formula	electron mobility (experimental) [cm²/(V s)]
ZnO (film, 6e+20 carriers per cm³, H-doped by H2 plasma, deposited at 200 C)	15
Al0.65Ga0.35N (2.5e+19 carriers per cm³, n-type, Si codoped)	22